[experimental] Si (for Al): activation energy of diffusion = 3.47 eV
[experimental] Sb (for Sb, in the basal plane): activation energy of diffusion = 1.5524 eV
[experimental] SiO2 (amorphous, fused silica, for H2O): activation energy of diffusion = 0.79 eV
[experimental] TiO2 (P42/mnm, rutile, volume diffusion, for Ti): activation energy of diffusion = 2.45 eV
[experimental] Mg (He-implanted thin foil, low He concentration, for He): activation energy of diffusion = 0.57 eV
[experimental] Ti0.907Cr0.093 (for Cr, 1199 to 1450 K): activation energy of diffusion = 1.74 eV
[experimental] U (Im-3m, γ (bcc), for Au): activation energy of diffusion = 1.3183 eV
[experimental] Ti (α, commercially pure Ti, for H, 973 to 1173 K): activation energy of diffusion = 0.61577 eV
[experimental] Fe (Fm-3m, γ, solid solution, for N): activation energy of diffusion = 1.4744 eV
[experimental] GaAs (for C): activation energy of diffusion = 1.75 eV
[experimental] Pd80Si20 (amorphous, hydrogenated, for H): activation energy of diffusion = 0.25 eV
[experimental] Si (mean of several measurements, above about 800 C, for As): activation energy of diffusion = 4.14 eV